- RhBe6.6 (P-6m2, powder, hexagonal, related to CaZn5 type): unit cell (measured) a = 4.19 Å, c = 10.89 Å
- Fe3S4 (Fd-3m): unit cell (measured) a = 9.88 Å
- Cu2MnSnSe4 (tetragonal): unit cell (measured) c = 11.37 Å
- Zn (P63/mmc, hcp): unit cell (measured) a = 2.66 Å, c = 4.93 Å
- Na0.6VSe2: unit cell (measured) a = 3.48 Å
- Mg7SiB2N8 (rhombohedral): unit cell (measured) a = 3.44 Å, c = 31.11 Å
- La0.5Ca0.5Mn0.9Cu0.1O3 (300 K): unit cell (measured) a = 5.42 Å, b = 7.63 Å, c = 5.44 Å
- (NH4)2CdNi(NO2)6 (J2_1 or related): unit cell (measured) a = 10.43 Å
- Na3.14Ca2.86GaAs4 (hexagonal, 200 K): unit cell (measured) a = 9.41 Å, c = 7.2 Å
- DyBO3 (P63/mmc, hexagonal pseudo-vaterite): unit cell (measured) a = 3.79 Å, c = 8.85 Å
- Yb3Ge5 (P-62m, powder, hP8-Th3Pd5 type): unit cell (measured) a = 6.84 Å, c = 4.18 Å
- CuLa3GeS7 (hexagonal): unit cell (measured) c = 5.86 Å